formula, source, transverse speed of sound [km/s]
Dy (293 K), experimental, 1.733
CaAl2Si2O8 (Ca-feldspar), experimental, 3.75
CdS, experimental, 1.79
"Na0.42Ca0.58Al1.58Si2.42O8 (plagioclase, displacement along [100], along [001])", experimental, 3.49
"MgO (polarized along [1-10], along [110], 293 K)", experimental, 5.27
"Mg1.86Fe0.14SiO4 (olivine, displacement along [001], along [110])", experimental, 4.644
"CaF2 (Fm-3m, fluorite, Hill average of single-crystal constants, 298 K)", experimental, 3.659
Al, experimental, 3.11
"SiO2 (alpha-quartz, isotropic average from single crystal, 298 K)", experimental, 4.092
"CaWO4 (tetragonal, Hill average of single-crystal elastic constants, 295 K)", experimental, 2.465
"CaMgSi2O6 (C2/c, pyroxene (diopside))", experimental, 4.51
"MgAl2O4 (spinel, zero-pressure intercept of fit to high-pressure data, 298 K)", experimental, 5.49
"Mo (Im-3m, polycrystal, bcc)", experimental, 3.489
"Mg1.9Fe0.1SiO4 (Pnma, polycrystal, olivine structure, bulk density 3.176 g/cm3)", experimental, 4.82
"Th (quasi-isotropic, 298 K)", experimental, 1.516
BaSO4 (barite), experimental, 2.22